{"formula": "GaN (F-43m, film, 3e+19 carriers per cm³, zincblende, n-type, Si-doped, maximum versus carrier density, dislocation-limited)", "source": "measured", "electron mobility [cm²/(V s)]": 82}
{"formula": "SiC (P63mc, film, 4H, n-type epilayer, N donors 4e16 cm-3, Hall, 292 K)", "source": "measured", "electron mobility [cm²/(V s)]": 724}
{"formula": "ZnS (zincblende, 300 K)", "source": "measured", "electron mobility [cm²/(V s)]": 235}
{"formula": "Ga2O3 (C2/m, film, 1e+17 carriers per cm³, β, approximate, Si- or Sn-doped, homoepitaxial on (010))", "source": "measured", "electron mobility [cm²/(V s)]": 130}
{"formula": "GaAs0.975Sb0.025 (film, 4.5e+16 carriers per cm³, vapour-grown epitaxial single crystal, 300 K)", "source": "measured", "electron mobility [cm²/(V s)]": 2920}
{"formula": "ZnSe (film, 1e+17 carriers per cm³, LPE film, unintentionally Ga-doped, 298 K)", "source": "measured", "electron mobility [cm²/(V s)]": 100}
{"formula": "ZnSe (Ga-doped, average over range, Hall, 300 to 673 K)", "source": "measured", "electron mobility [cm²/(V s)]": 80}
{"formula": "AgIn5S8 (Fd-3m, 1.4e+18 carriers per cm³, spinel, Hall, 300 K)", "source": "measured", "electron mobility [cm²/(V s)]": 4}
{"formula": "GaAs (film, 1.6e+14 carriers per cm³, undoped n-type vapour-grown epitaxial layer; carrier density at 300 K, Hall, 77 K)", "source": "measured", "electron mobility [cm²/(V s)]": 100000}
{"formula": "InP (sphalerite, 298 K)", "source": "measured", "electron mobility [cm²/(V s)]": 4600}
{"formula": "CdTe (film, 1e+17 carriers per cm³, n-type, In-doped, MBE epilayer, Hall, 300 K)", "source": "measured", "electron mobility [cm²/(V s)]": 340}
{"formula": "InSb (guide value, pure material, 300 K)", "source": "measured", "electron mobility [cm²/(V s)]": 78000}
{"formula": "SiC (F-43m, film, 3e+16 carriers per cm³, 3C, n-type, undoped, CVD on Si, Hall)", "source": "measured", "electron mobility [cm²/(V s)]": 510}
{"formula": "Ga2O3 (film, 1.7e+20 carriers per cm³, β, Si-doped, pulsed laser deposited film)", "source": "measured", "electron mobility [cm²/(V s)]": 26.5}
{"formula": "Al0.14In0.86N (film, unintentionally doped, on sapphire, Hall)", "source": "measured", "electron mobility [cm²/(V s)]": 11.5}
{"formula": "AlP (highest experimental value, Hall, 77 K)", "source": "measured", "electron mobility [cm²/(V s)]": 30}
{"formula": "Ga2O3 (C2/m, film, 7.4e+15 carriers per cm³, β, unintentionally doped, grown by MOCVD, 298 K)", "source": "measured", "electron mobility [cm²/(V s)]": 176}
{"formula": "TiO2 (tetragonal, along c, 300 K)", "source": "measured", "electron mobility [cm²/(V s)]": 1}
{"formula": "CdS (film, evaporated polycrystalline film, substrate 140 C, resistivity 1900 ohm cm, thermally activated mobility, Hall, 300 K)", "source": "measured", "electron mobility [cm²/(V s)]": 12}
{"formula": "ZnO (4.1e+18 carriers per cm³, B-doped, n-type, Hall, 298 K)", "source": "measured", "electron mobility [cm²/(V s)]": 5.9}
{"formula": "Cu (high-purity metal)", "source": "measured", "electron mobility [cm²/(V s)]": 32}
{"formula": "SnO2 (film, 6e+20 carriers per cm³, heavily F-doped, oxygen-deficient, degenerate n-type)", "source": "measured", "electron mobility [cm²/(V s)]": 23}
{"formula": "PbSe (typical bulk value, 298 K)", "source": "measured", "electron mobility [cm²/(V s)]": 1000}
{"formula": "CoSbS (6.9e+19 carriers per cm³, 2 at% Ni added, n-type, 298 K)", "source": "measured", "electron mobility [cm²/(V s)]": 7.2}
{"formula": "SnO2 (film, 1.2e+15 carriers per cm³, 7.5% Mg-doped, n-type, 50 nm film, Hall)", "source": "measured", "electron mobility [cm²/(V s)]": 55.19}
{"formula": "ZnO (film, Al-doped, reactively magnetron sputtered, no intentional hydrogen)", "source": "measured", "electron mobility [cm²/(V s)]": 27}
{"formula": "In0.16Ga0.84Sb (film, 1.4e+15 carriers per cm³, n-type LPE layer, temperature not stated in table)", "source": "measured", "electron mobility [cm²/(V s)]": 10300}
{"formula": "Cd2SnO4 (film, 5e+20 carriers per cm³, sputtered, substrate 200 C, not annealed, Hall)", "source": "measured", "electron mobility [cm²/(V s)]": 22}
{"formula": "InP (film, MOVPE layer, alkyl phosphorus source, 77 K)", "source": "measured", "electron mobility [cm²/(V s)]": 12000}
{"formula": "InP (F-43m, film, sphalerite, undoped n-type epitaxial on GaAs:Cr, highest value, 296 K)", "source": "measured", "electron mobility [cm²/(V s)]": 3100}
{"formula": "ZnO (film, 6.8e+20 carriers per cm³, heavily Ga-doped, DC sputtered on quartz)", "source": "measured", "electron mobility [cm²/(V s)]": 7.9}
{"formula": "Si (impurity concentration 1e14 cm-3, 300 K)", "source": "measured", "electron mobility [cm²/(V s)]": 1700}